Measured properties

## Sr(NO3)2
Lab-measured results
heat of fusion: 44.6 kJ/mol

## Bi2S3
Lab-measured results
heat of fusion: 78.2 kJ/mol

## ZnTe
Lab-measured results
heat of fusion: 63 kJ/mol

## Tc2O7
Lab-measured results
heat of fusion: 48.1 kJ/mol